Values from experiment

## SiC (ceramic, pressureless-sintered)
Measured results
Knoop hardness: 2800 kgf/mm²

## CsBr
Measured results
Knoop hardness: 19.5 kgf/mm²